Task: give the experimental result for KMo2P3O13 (β).
Answer: unit cell a = 9.701 Å, b = 18.848 Å, c = 6.389 Å

Q: What unit cell has been measured for LiFeO2 (tetragonal α-LiFeO2 structure)?
A: a = 4.057 Å, c = 8.759 Å.

Task: give the experimental result for Mn2As (P4/nmm, Cu2Sb type).
Answer: unit cell a = 3.769 Å, c = 6.278 Å

Q: What unit cell has been measured for CsRb0.5Ti1.5F6 (Fd-3m, RbNiCrF6 type)?
A: a = 10.806 Å.